composition, source, Néel temperature [K]
"MnCO3 (polycrystal, specific heat maximum)", experimental, 29.5
NpC0.95 (also has a Curie temperature of 190 K), experimental, 317